[experimental] CdSnAs2: unit cell = a = 6.093 Å
[experimental] Pd3Pb2 (partially filled NiAs type, Pd-rich limit of homogeneity range, about 38.5 at.% Pb): unit cell = a = 4.465 Å, c = 5.704 Å
[experimental] NiUO4 (α): unit cell = a = 4.82 Å, b = 11.627 Å, c = 5.188 Å
[experimental] Y (P63/mmc, hcp, along c): unit cell = c = 5.732 Å